Experimental results

- Mg0.37Zn0.63O (P63mc, film, wurtzite, strain-relaxed layer on ZnO, approximate, 298 K): unit cell (measured) a = 3.27 Å, c = 5.18 Å
- UB4 (tetragonal): unit cell (measured) a = 7.07 Å, c = 3.97 Å
- LuCrO3 (orthorhombic): unit cell (measured) b = 5.497 Å
- AgSbO3 (Fd-3m): unit cell (measured) a = 10.25 Å
- SiO2 (Fd-3m, high-cristobalite, high-temperature form): unit cell (measured) a = 7.131 Å
- AgOsF6 (tetragonal, KNbF6 type): unit cell (measured) a = 4.92 Å, c = 9.58 Å
- AgAl (precipitate in Al matrix): unit cell (measured) a = 2.88 Å, c = 27.35 Å
- HNaBeSi3O8 (epididymite): unit cell (measured) a = 12.74 Å, b = 13.63 Å, c = 7.33 Å
- HgCl2(HgO)3 (Fd-3m, cubic): unit cell (measured) a = 9.55 Å
- Mg3(SiO4)F2 (norbergite, orthorhombic): unit cell (measured) a = 8.727 Å, b = 10.271 Å, c = 4.709 Å
- CuGd3SnS7 (hexagonal): unit cell (measured) a = 9.809 Å
- CaAl12O19 (P63/mmc, magnetoplumbite type): unit cell (measured) a = 5.558 Å, c = 21.905 Å
- InOCl (FeOCl type): unit cell (measured) a = 4.065 Å, b = 3.523 Å, c = 8.08 Å
- Nb3B4 (D7b): unit cell (measured) a = 3.31 Å, b = 14.08 Å, c = 3.14 Å
- Co2TiSn (Fm-3m, L2_1): unit cell (measured) a = 6.07 Å
- EuCdGeSe4 (orthorhombic): unit cell (measured) a = 10.752 Å, b = 10.627 Å
- MgSn(OH)6 (Pn-3m, cubic): unit cell (measured) a = 7.77 Å
- Ta4SiTe4 (orthorhombic): unit cell (measured) b = 18.275 Å
- NaAlSi2O6(H2O) (S6_1 type): unit cell (measured) a = 13.71 Å
- AgFe2S3 (sternbergite, orthorhombic, 298 K): unit cell (measured) a = 11.6 Å, b = 12.675 Å, c = 6.63 Å
- ZrN (fcc): unit cell (measured) a = 4.56 Å
- SmFe11TiC0.8 (I4/mmm, ThMn12 type): unit cell (measured) a = 8.64 Å, c = 4.81 Å
- Rb2LiCoF6 (R-3m, 12L elpasolite, Cs2NaCrF6 type): unit cell (measured) a = 5.856 Å, c = 28.55 Å
- Ba5MnFe2F18 (tetragonal): unit cell (measured) a = 20.564 Å, c = 15.38 Å
- LiCu0.5Ti1.5O4 (Fd-3m, spinel): unit cell (measured) a = 8.39 Å
- TmRh1.3Sn4.0 (cubic, approximate composition): unit cell (measured) a = 13.701 Å
- Sr0.75Ba0.25Nb2O6 (P4bm, tungsten bronze, 298 K): unit cell (measured) a = 12.43 Å
- Co3BO5 (ludwigite): unit cell (measured) a = 9.275 Å
- Pb2MnTeO6 (cubic): unit cell (measured) a = 8.105 Å
- NaZn2(OH)(SeO3)2 (orthorhombic): unit cell (measured) a = 13.332 Å, b = 6.076 Å, c = 8.326 Å
- Cs0.30WO3 (powder, hexagonal tungsten bronze): unit cell (measured) a = 7.38 Å, c = 7.59 Å
- Mn23C6 (Fm-3m, Cr23C6 type): unit cell (measured) a = 10.598 Å